By experiment, one obtains for PbI2 (hexagonal) a melting point of 410 °C. Measurements on AlSb (cubic) yield a melting point of 1065 °C. By experiment, one obtains for Li4SnS4 a melting point of 958 °C. Measurements on Cd (freezing point, IPTS-68 scale) yield a melting point of 321.11 °C. Measurements on K2CO3 yield a melting point of 900 °C. Measurements on AuCd (β, congruent maximum) yield a melting point of 627 °C. By experiment, one obtains for Ge (cubic) a melting point of 937 °C. By experiment, one obtains for Na2In2SiS6 (monoclinic, congruent, approximate) a melting point of 763 °C.